{"formula": "WSe2 (film, effective, converse effect, CVD film)", "source": "experimental", "piezoelectric coefficient d11 [pC/N]": 3.3}
{"formula": "Sr3NbGa3Si2O14 (langasite type, 298 K)", "source": "experimental", "piezoelectric coefficient d11 [pC/N]": 5.4}
{"formula": "SiO2 (quartz, x-cut, thickness direction, 298 K)", "source": "experimental", "piezoelectric coefficient d11 [pC/N]": 2.3}
{"formula": "Sn2P2S6 (d111, 298 K)", "source": "experimental", "piezoelectric coefficient d11 [pC/N]": 244}
{"formula": "Ca3TaGa3Si2O14 (langasite type, 290 K)", "source": "experimental", "piezoelectric coefficient d11 [pC/N]": -4.03}
{"formula": "SiO2 (α-quartz, X-cut, longitudinal)", "source": "experimental", "piezoelectric coefficient d11 [pC/N]": 2.3}
{"formula": "SiO2 (quartz, thickness oscillation)", "source": "experimental", "piezoelectric coefficient d11 [pC/N]": 2.3}
{"formula": "GaPO4 (alpha-quartz type, IEEE 176-1987 signs, right-handed crystal, 293 K)", "source": "experimental", "piezoelectric coefficient d11 [pC/N]": 4.5}